Reported measurements

compound	formation enthalpy (experimental) [kJ/mol]
KNO3 (298 K)	-495